Laboratory data

## Cs
Measured results
cohesive energy: 0.82 eV per atom

## W (Im-3m, bcc, sublimation enthalpy at 298 K, 298 K)
Measured results
cohesive energy: 8.7 eV per atom

## SiO2 (α-cristobalite)
Measured results
cohesive energy: 6.4 eV per atom

## Tc (heat of sublimation at 298 K, 298 K)
Measured results
cohesive energy: 6.6 eV per atom